Reported measurements

Zn5AgInS7 (at 639 nm, along c, 298 K) by measurement -> refractive index 2.42
Na4Fe(CN)6(H2O)10 (at 589 nm, least principal value) by measurement -> refractive index 1.519
NaHoF4 (P-6, hexagonal, along c) by measurement -> refractive index 1.51
SiO2 (amorphous, film, CVD from SiH4+O2 at 450 C, contains hydrogen) by measurement -> refractive index 1.44
FeCO3 (R-3c, at 589 nm, siderite, pure FeCO3, along c) by measurement -> refractive index 1.633
RbCl (at 589 nm, cation coordination 6, mean if anisotropic) by measurement -> refractive index 1.51
As2S3 (amorphous, at 5000 nm) by measurement -> refractive index 2.41
(NH4)2Mg(SO4)2(H2O)6 (at 589 nm, Tutton's salt, least principal value) by measurement -> refractive index 1.4716
Sm2(SO4)3(H2O)8 (C2/c, at 589 nm, monoclinic, least principal value) by measurement -> refractive index 1.5427
AlN (P63mc, film, at 532 nm, wurtzite, ALD polycrystalline film on Si (111)) by measurement -> refractive index 1.958
GaP (at 2000 nm, 300 K) by measurement -> refractive index 3.02
Zn4O(PO4)2 (at 589 nm, greatest principal value) by measurement -> refractive index 1.66